Na6B18Se17 (C2/c, average, bridging Se, B12 unit, for B-Se, 293 K) by measurement -> bond length 1.996 Å
Na4Mn4Ti5O18 (shortest of several Mn-O distances, for Mn-O) by measurement -> bond length 1.94 Å
CaC2 (I4/mmm, I, tetragonal, for C-C) by measurement -> bond length 1.2 Å
Rb6C60 (Im-3, bcc, for C-Rb) by measurement -> bond length 3.25 Å
CaAl4O7 (C2/c, monoclinic, average over 7 neighbours, for Ca-O) by measurement -> bond length 2.525 Å
V3O5 (C2/c, monoclinic, shortest V-O distance, for V-O) by measurement -> bond length 1.77 Å
Cs2Te4O9 (I-42d, Te(2) site, shortest bond, for Te-O) by measurement -> bond length 1.84 Å
VO2 (M2 monoclinic, short V-V distance in dimerised chain, for V-V) by measurement -> bond length 2.54 Å